{"formula": "MgBr2 (P-3m1, hexagonal, 298.15 K)", "source": "measured", "heat capacity [J/(mol K)]": 73.16}
{"formula": "Ni0.1Zn0.9Fe2O4 (annealed at 1200 C, 294.16 K)", "source": "measured", "heat capacity [J/(mol K)]": 140.9}
{"formula": "Nb (polycrystal, bcc, reactor grade, unalloyed)", "source": "measured", "heat capacity [J/(mol K)]": 25.1}
{"formula": "Fe0.875S (pyrrhotite, 298 K)", "source": "measured", "heat capacity [J/(mol K)]": 49.88}